Measured properties

SiC (6H) was studied experimentally, and its hole mobility equals 101 cm²/(V s). PbTe (298 K) was studied experimentally, and its hole mobility equals 900 cm²/(V s). GaSb (undoped, low field) was studied experimentally, and its hole mobility equals 850 cm²/(V s). InSb (F-43m, zinc blende, intrinsic or lightly doped, 300 K) was studied experimentally, and its hole mobility equals 1250 cm²/(V s). PbI2 (300 K) was studied experimentally, and its hole mobility equals 2 cm²/(V s). As measured, CdS (typical bulk value, 298 K) is found to have a hole mobility of 15 cm²/(V s). As measured, ZnO (film, 2.2e+17 carriers per cm³, p-type, Al-N codoped, sputtered) is found to have a hole mobility of 0.43 cm²/(V s). GaN (film, 3e+17 carriers per cm³, p-type, Mg-doped, rapid thermal annealed) was studied experimentally, and its hole mobility equals 10 cm²/(V s). As measured, PbTe (1e+17 carriers per cm³, p-type, highest value observed, 4 K) is found to have a hole mobility of 400000 cm²/(V s). Ge (very pure, lightly doped, 298 K) was studied experimentally, and its hole mobility equals 1500 cm²/(V s). Si (7.3e+18 carriers per cm³, p-type, B-doped, Hall, 298 K) was studied experimentally, and its hole mobility equals 74 cm²/(V s). C (diamond, p-type, buried layer made by MeV B implantation, annealed at 1450 C, 5% compensation) was studied experimentally, and its hole mobility equals 600 cm²/(V s). As measured, Si (p-type, acceptors 2.5e16 cm-3, relaxed, drift, 300 K) is found to have a hole mobility of 406 cm²/(V s). SiC (P63mc, 4H, intrinsic or unintentionally doped, 300 K) was studied experimentally, and its hole mobility equals 120 cm²/(V s). As measured, ZnTe (film, 1.7e+18 carriers per cm³, p-type, polycrystalline, 2 at.% Cu, annealed at 400 C, Hall, 298 K) is found to have a hole mobility of 13 cm²/(V s). HgIn2Te4 (I-42m, defect stannite, p-type, approximate value, 298 K) was studied experimentally, and its hole mobility equals 140 cm²/(V s). As measured, InAs (F-43m, zincblende, high-purity, 300 K) is found to have a hole mobility of 200 cm²/(V s). As measured, GaP (approximate value, 298 K) is found to have a hole mobility of 120 cm²/(V s). As measured, Hg0.6912Cd0.3088Te (film, p-type, As-doped, LPE layer, 77.2 K) is found to have a hole mobility of 275 cm²/(V s). As measured, Sb2Te3 (film, 2.6e+19 carriers per cm³, p-type, in film plane, mixed (00l) + (1011) orientation, 298 K) is found to have a hole mobility of 408 cm²/(V s). As measured, InSb (F-43m, zincblende, doped, among the better reported values, 77 K) is found to have a hole mobility of 10000 cm²/(V s). ZnO (film, 6e+17 carriers per cm³, p-type, Li-doped, on quartz) was studied experimentally, and its hole mobility equals 1.75 cm²/(V s). As measured, Ge (intrinsic, lattice mobility, drift, 300 K) is found to have a hole mobility of 1900 cm²/(V s). LaSe2 (film, 3.8e+17 carriers per cm³, p-type, selenized at 600 C, on sapphire, Hall) was studied experimentally, and its hole mobility equals 0.638 cm²/(V s).